Au (773 K) | measured | linear thermal expansion coefficient 16.3 10⁻⁶/K